Reported measurements

(NH4)3TiF6 (for Ti, 298 K) was studied experimentally, and its effective paramagnetic moment equals 1.78 μB.